Task: give the experimental result for TbFe11TiN (I4/mmm, ThMn12 type).
Answer: unit cell a = 8.65 Å, c = 4.82 Å

Q: What unit cell has been measured for Ni0.56Co0.09Mn0.20Al0.15 (film, A2, Heusler (doubled) cell, sputtered film annealed 1 h)?
A: a = 5.84 Å.

Q: What unit cell has been measured for Ho2O3 (hexagonal)?
A: a = 3.8 Å, c = 6.08 Å.

Task: give the experimental result for Co5(PO4)2(OH)4 (arsenoclasite type).
Answer: unit cell a = 8.903 Å, b = 17.397 Å, c = 5.515 Å

Q: What unit cell has been measured for TlFe4Sb12 (filled skutterudite)?
A: a = 9.197 Å.

Task: give the experimental result for YBa1.7La0.3Ni0.3Cu2.7O7 (powder, orthorhombic, nominal oxygen content, 7±δ).
Answer: unit cell a = 3.824 Å, b = 3.885 Å, c = 11.653 Å

Task: give the experimental result for ScClH0.38 (R-3m, ZrBr type).
Answer: unit cell a = 3.476 Å, c = 26.71 Å

Q: What unit cell has been measured for CoAsS (cobaltite, orthorhombic, pseudo-cubic cell)?
A: a = 5.582 Å.

Task: give the experimental result for GdNiGe (TiNiSi type).
Answer: unit cell a = 7.009 Å, b = 4.28 Å, c = 7.283 Å

Task: give the experimental result for Sr2Ta2O7 (298 K).
Answer: unit cell a = 3.937 Å, b = 27.198 Å, c = 5.692 Å

Q: What unit cell has been measured for KI (fcc, 298 K)?
A: a = 7.066 Å.

Task: give the experimental result for Ga (α, orthorhombic).
Answer: unit cell a = 4.518 Å, b = 7.657 Å, c = 4.525 Å